Reported measurements

## WO3 (monoclinic)
Measured results
unit cell: a = 7.297 Å, b = 7.539 Å, c = 7.686 Å

## Pb6Cr(CrO4)2(SO4)(OH)7FCl (evanichite, trigonal)
Measured results
unit cell: a = 7.759 Å

## SnO (tP4)
Measured results
unit cell: a = 3.81 Å

## Li4Ti5O12 (Fd-3m, film, spinel, PLD film annealed at 800 °C)
Measured results
unit cell: a = 8.375 Å